In the laboratory, InSe (γ, acceptor, for Cd) shows a defect level above the valence band of 0.45 eV.